Values from experiment

Experiment gives PbCuSO4(OH)2 (P21/m, linarite, incommensurate helical order) a Néel temperature of 2.8 K.
Experiments find that TbMn2O5 (Mn3+/Mn4+ spin ordering) has a Néel temperature of 43 K.
Experiment gives CoF3 (distorted ReO3 type) a Néel temperature of 460 K.
Experiment gives Li2VOSiO4 a Néel temperature of 2.9 K.
Experiments find that BaMnF4 (orthorhombic) has a Néel temperature of 26 K.
Experiment gives YMnO3 (P63cm, hexagonal) a Néel temperature of 74 K.
Experiment gives EuNiO3 a Néel temperature of 205 K.
Experiments find that Bi9Ti3Fe5O27 (Aurivillius) has a Néel temperature of 300 K.